Values from experiment

Nd(BrO3)3(H2O)9 (at 589 nm, least principal value) | lab-measured | refractive index 1.547
Mg2SiO4 (at 589 nm, forsterite, synthetic, greatest principal value) | lab-measured | refractive index 1.67
SiO2 (mean index) | lab-measured | refractive index 1.55
K2La(NO3)5(H2O)2 (least principal value) | lab-measured | refractive index 1.505
Ge (Fd-3m, at 4870 nm, diamond) | lab-measured | refractive index 4.017
FeCO3 (at 589 nm, trigonal, in the basal plane, 298 K) | lab-measured | refractive index 1.875
BaTiO3 (at 600 nm, in the basal plane) | lab-measured | refractive index 2.42
MgSO4(H2O) (at 589 nm, kieserite, middle principal value, 298 K) | lab-measured | refractive index 1.535